- ZrSiO4 (zircon, at 100 MHz, along c, 293 K): static permittivity (measured) 12
- MgO (at 7.35 GHz, 300 K): static permittivity (measured) 9
- TeO2 (tetragonal, constant stress, in the basal plane): static permittivity (measured) 22.9
- Sm2SrZnO5 (ceramic, microwave frequency): static permittivity (measured) 24.1